Laboratory data

Experiment gives Co a Curie-Weiss temperature of 1428 K. Experiment gives KCr(SO4)2(H2O)12 a Curie-Weiss temperature of 0.2 K. Experiments find that Co6W6C (η-carbide type) has a Curie-Weiss temperature of -93 K. Experiments find that UCu5 (approximate) has a Curie-Weiss temperature of -180 K. Experiment gives CsMnF3 a Curie-Weiss temperature of -91 K. Experiment gives Ti6O11 (Curie-Weiss fit with temperature-independent term, above the transition up to 500 K) a Curie-Weiss temperature of -18.34 K. Experiment gives GdFe5Al7 (I4/mmm, ThMn12 type) a Curie-Weiss temperature of 241 K. Experiment gives Eu (Curie-Weiss fit above 100 K) a Curie-Weiss temperature of 108 K. Experiment gives CuBr2 (powder) a Curie-Weiss temperature of -246 K. Experiments find that CeVO3 has a Curie-Weiss temperature of -160 K. Experiments find that Au0.951Fe0.049 (quenched spin-glass alloy, Curie-Weiss fit just above T0) has a Curie-Weiss temperature of 1.5 K. Experiments find that NdOs4B4 (P42/n, NdCo4B4 type) has a Curie-Weiss temperature of -6 K. Experiments find that CoCl2 has a Curie-Weiss temperature of 20 K. Experiments find that Rb2CrCl4 (orthorhombically distorted K2NiF4 type) has a Curie-Weiss temperature of 92 K. Experiments find that MnTe2 has a Curie-Weiss temperature of -472 K. Experiment gives ZrMn2Zn20 (Fd-3m, fit over 100-300 K) a Curie-Weiss temperature of 33 K.